{"formula": "Pb9Sb22S42 (P63, at 640 nm, zinkenite, R2, higher of anisotropic pair)", "source": "experimental", "reflectance [%]": 39}
{"formula": "CuNiSbS3 (P212121, at 400 nm, lapieite, R2, polished section)", "source": "experimental", "reflectance [%]": 32.1}
{"formula": "Fe3S4 (Fd-3m, at 580 nm, greigite, polished section, natural mineral)", "source": "experimental", "reflectance [%]": 31.9}
{"formula": "MnO2 (at 420 nm, pyrolusite, maximum)", "source": "experimental", "reflectance [%]": 30}
{"formula": "Ge (at 12398 nm)", "source": "experimental", "reflectance [%]": 36.1}
{"formula": "Bi (at 9000 nm, cast)", "source": "experimental", "reflectance [%]": 81.4}
{"formula": "Au (at 600 nm, 583 K)", "source": "experimental", "reflectance [%]": 90}
{"formula": "Pb5Sb8S17 (C2/c, at 640 nm, plagionite, R1, lower reflectance of anisotropic section)", "source": "experimental", "reflectance [%]": 31.2}